By experiment, one obtains for BaTiO3 a band gap of 3.0 eV.

Measurements on Nb2O5 (amorphous) yield a band gap of 3.4 eV.